What is the bandgap of Nb3Bi? It has none, as it is a metal.

E_g(NbS3 (P21/m)) = 0.38 eV.

What is the bandgap of Nb0.875Ti0.125? It has none, as it is a metal.

Nb3Sb is a metal (E_g = 0 eV).